Experimental results

Researchers measured OsF6 and found that its melting point is 33.2 °C.
When Nb5Ge3 (congruent) is measured, the melting point is 2150 °C.
Researchers measured Na3AlF6 (cubic) and found that its melting point is 1012 °C.
When SF6 (sublimes at 1 atm, melts under pressure) is measured, the melting point is -50.2 °C.
When NaOH(H2O) is measured, the melting point is 58 °C.
When Fe (bcc, approximate) is measured, the melting point is 1530 °C.
Researchers measured DyBr3 and found that its melting point is 880 °C.
When Co3Sn2 is measured, the melting point is 1151 °C.